Experimental results

compound, source, optical gap [eV]
"Si (amorphous, film, hydrogenated, 17% H2, glow discharge in silane)", lab-measured, 1.78
"TiO2 (amorphous, film, indirect Tauc fit, sol-gel film annealed at 450 C, Tauc plot)", lab-measured, 3.39
"Bi2MoO6 (Pca21, powder, γ, hydrothermal at pH 13, micrometre-sized crystallites, UV-vis diffuse reflectance)", lab-measured, 2.51
"Bi2GaNbO7 (powder, diffuse reflectance)", lab-measured, 2.75
"CdS (film, electrodeposited, as-deposited)", lab-measured, 2.59
"EuTe (film, epitaxial film on BaF2(111), optical transmittance)", lab-measured, 2.26
"TiO2 (I41/amd, film, anatase, PLD film on alpha-Al2O3 (0001))", lab-measured, 3.22
"CdS (film, 2 at% Sn-doped, SILAR-grown)", lab-measured, 2.5
"CuInSe2 (film, approximate, p-type flash-evaporated film on glass, optical absorption)", lab-measured, 1.02
"Bi2Sn2O7 (powder, Tauc plot, hydrothermal powder, UV-vis diffuse reflectance)", lab-measured, 2.75
"Bi2Ti2O7 (Fd-3m, powder, pyrochlore, sample BT1, from absorption onset wavelength, UV-vis absorption edge, 298 K)", lab-measured, 2.88
AgInS2 (300 K), lab-measured, 1.87
"SnS (film, orthorhombic, direct, 3% Sb doped, annealed at 573 K, Tauc plot, 298 K)", lab-measured, 1.5
"ZnO (P63mc, film, wurtzite, doped with 3 at.% F, Burstein-Moss shifted, Tauc plot)", lab-measured, 3.34
"EuTe (Fm-3m, NaCl type, onset of absorption, approximate, bulk powder or single crystal, optical absorption)", lab-measured, 2.0
"AlN (direct, ordinary ray, in the basal plane, 300 K)", lab-measured, 5.88